- LiI (5s, for I): core-level binding energy (measured) 13.5 eV
- MoSe2 (powder, Mo 3d5/2, nanosheets about 20 nm thick, mixed 2H and 3R, for Mo): core-level binding energy (measured) 229.4 eV
- CeO2 (3d5/2, peak listed as main, other multiplet peaks at 881.8 and 898.0 eV, for Ce): core-level binding energy (measured) 888.1 eV
- Cu2ZnSnS4 (film, 2p1/2; electrodeposited and sulfurised, for Cu): core-level binding energy (measured) 952.4 eV
- Au (4f7/2, for Au): core-level binding energy (measured) 83.95 eV
- Yb (5p3/2, for Yb): core-level binding energy (measured) 24.5 eV
- RbI (4p, for I): core-level binding energy (measured) 121.7 eV
- Sm (3s, for Sm): core-level binding energy (measured) 1724 eV
- Ti3SiC2 (1s, for C): core-level binding energy (measured) 282.1 eV
- Al (2p, no-loss line, for Al): core-level binding energy (measured) 73 eV
- Y0.70Ca0.30MnO3 (3d5/2, C 1s at 284.8 eV, for Y): core-level binding energy (measured) 156.8 eV
- KCl (2p3/2, for K): core-level binding energy (measured) 292.8 eV
- Mn2O3 (2p3/2, for Mn): core-level binding energy (measured) 642.1 eV
- RuO2 (P42/mnm, rutile, 3d5/2, bulk component, for Ru): core-level binding energy (measured) 280.71 eV
- Ti2O3 (film, 1s, on oxidized NiTi, for O): core-level binding energy (measured) 529.6 eV
- CuCl (film, γ, Cl 2p3/2, unsputtered, 500 ALD cycles, for Cl): core-level binding energy (measured) 199 eV